{"formula": "Dy2Fe3Si5 (P4/mnc, Sc2Fe3Si5 type)", "source": "measured", "magnetic order": "antiferromagnetic"}
{"formula": "Gd0.2Co0.8 (amorphous, film)", "source": "measured", "magnetic order": "ferrimagnetic"}
{"formula": "CrSb (hexagonal)", "source": "measured", "magnetic order": "antiferromagnetic"}
{"formula": "CoCs3Cl5", "source": "measured", "magnetic order": "antiferromagnetic"}
{"formula": "V3Se4 (itinerant)", "source": "measured", "magnetic order": "antiferromagnetic"}
{"formula": "Na3Ni2BiO6 (zigzag order)", "source": "measured", "magnetic order": "antiferromagnetic"}
{"formula": "GdMn2 (Fd-3m, cubic Laves, antiferromagnetic Mn sublattice, canted Gd moments)", "source": "measured", "magnetic order": "antiferromagnetic"}
{"formula": "CeCuSn (P63/mmc, CaIn2 type)", "source": "measured", "magnetic order": "antiferromagnetic"}
{"formula": "YFe2O4 (ordering along c axis, weak parasitic ferrimagnetism on field cooling)", "source": "measured", "magnetic order": "antiferromagnetic"}
{"formula": "CaMnO3 (G type)", "source": "measured", "magnetic order": "antiferromagnetic"}
{"formula": "Ni (fcc)", "source": "measured", "magnetic order": "ferromagnetic"}
{"formula": "CeAgSn (P63/mmc, CaIn2 type)", "source": "measured", "magnetic order": "antiferromagnetic"}